Experimental results

[experimental] YFeO3 (powder, perovskite, relative to alpha-Fe at room temperature; in milled and annealed mixture, for Fe, 298 K): isomer shift = 0.38 mm/s
[experimental] FeN0.111 (Fm-3m, austenite, vs alpha-Fe at room temperature; Fe with one nearest N, none in second shell (ordered-model fit), for Fe): isomer shift = 0.2 mm/s